Values from experiment

composition, source, effective paramagnetic moment [μB]
PrCo2Si2 (for Pr), experimental, 3.7
"RbMnCl3 (for Mn, 130 to 300 K)", experimental, 6.26